Cr (600 K) by measurement -> resistivity 25 μΩ cm
Co (polycrystal, sintered sample, 293 K) by measurement -> resistivity 6.4 μΩ cm
Mg0.955Al0.045 (polycrystal, 400 K) by measurement -> resistivity 15 μΩ cm
Cu (polycrystal, ETP copper, annealed, 78 K) by measurement -> resistivity 0.24 μΩ cm
C12SbF5 (conductivity, in the basal plane, 298 K) by measurement -> resistivity 2 μΩ cm
W (bulk, 293 K) by measurement -> resistivity 5.5 μΩ cm
Pt0.826Rh0.174 (polycrystal, 10 wt% Rh, annealed wire, 77 K) by measurement -> resistivity 12 μΩ cm
Co (293 K) by measurement -> resistivity 6.9 μΩ cm
Ag0.497Pd0.503 (polycrystal, 350 K) by measurement -> resistivity 32 μΩ cm
Y (hcp, 298 K) by measurement -> resistivity 59 μΩ cm
Zn (pure, 373 K) by measurement -> resistivity 7.9 μΩ cm
Pd (Fm-3m, fcc) by measurement -> resistivity 9.3 μΩ cm
Cu0.480Ni0.520 (alloy, composition converted from wt%, 100 K) by measurement -> resistivity 50 μΩ cm
Ag0.97Pd0.03 (composition converted from weight percent) by measurement -> resistivity 2.9 μΩ cm
Cu (printed as conductivity, 298 K) by measurement -> resistivity 1.7 μΩ cm
Cs (solid at melting point, 301.55 K) by measurement -> resistivity 21 μΩ cm